Researchers measured SiO2 (amorphous, film, PECVD film with slight N content) and found that its refractive index is 1.48. Researchers measured UO2(NO3)2(H2O)6 (at 589 nm, orthorhombic, greatest principal value) and found that its refractive index is 1.572. Researchers measured KH2PO4 (at 800 nm) and found that its refractive index is 1.5. Researchers measured NaCl (visible spectrum) and found that its refractive index is 1.54. Researchers measured Ba2NaNb5O15 (at 632.8 nm, greatest principal value) and found that its refractive index is 2.3222. Researchers measured SrWO4 (I41/a, at 632.8 nm, scheelite, in the basal plane) and found that its refractive index is 1.8897. Researchers measured CaCO3 (at 300 nm, hexagonal, along c, 298 K) and found that its refractive index is 1.5145. When InN (P63mc, at 650 nm, wurtzite, at band gap wavelength) is measured, the refractive index is 3.15. Researchers measured Ca4Al2(NO3)2(OH)12(H2O)4 (at 589 nm, in the basal plane) and found that its refractive index is 1.502. When CaAl2Si2O8 (at 589 nm, high-temperature plagioclase, natural high-temperature form, greatest principal value) is measured, the refractive index is 1.5883. When (NH4)4CdCl6 (R-3m, at 589 nm, along c) is measured, the refractive index is 1.6042. Researchers measured Mg2SiO4 (at 589 nm, greatest principal value) and found that its refractive index is 1.669.